According to lab measurements, Al2O3 (ceramic) has a thermal conductivity of 22 W/(m K). According to lab measurements, C (monolayer, graphene, CVD-grown, uncertainty 1000, in the basal plane) has a thermal conductivity of 2500 W/(m K). In the laboratory, Zr4Al3 shows a thermal conductivity of 13.9 W/(m K). In the laboratory, Ag (99.98% pure, 373 K) shows a thermal conductivity of 414 W/(m K). In the laboratory, Fe (iron listed with 0.1% C, 373 K) shows a thermal conductivity of 65.9 W/(m K). In the laboratory, TiB2 shows a thermal conductivity of 66.4 W/(m K). In the laboratory, Si3N4 (ceramic, β, textured, parallel to grain orientation, 5 wt% Y2O3 additive, 298 K) shows a thermal conductivity of 121 W/(m K). In the laboratory, ZrCoSb (F-43m, half-Heusler, undoped, 323 K) shows a thermal conductivity of 21 W/(m K).